[experimental] RbCl (Fm-3m, (100) face, NaCl type, along [100]): Knoop hardness = 9.3 kgf/mm²
[experimental] MnS (Fm-3m, (110) face, rocksalt, along [001]): Knoop hardness = 119 kgf/mm²
[experimental] InP: Knoop hardness = 430 kgf/mm²
[experimental] Al (Fm-3m, (001) face, fcc, along [100]): Knoop hardness = 18 kgf/mm²
[experimental] SiC (ceramic, sample density 3.1 g/cm3): Knoop hardness = 2500 kgf/mm²